Experimental results

Measurements on RbSH (Fm-3m, rock-salt) yield a unit cell of a = 6.93 Å.

Measurements on K6Nb10.8O30 (P4/mbm, tetragonal tungsten bronze type) yield a unit cell of a = 12.54 Å, c = 3.97 Å.

Measurements on Ba(Sr0.5W0.5)O3 (perovskite, (NH4)3FeF6 type) yield a unit cell of a = 8.5 Å.

Measurements on Sm2(WO4)3 yield a unit cell of a = 7.7 Å, b = 11.49 Å, c = 11.45 Å.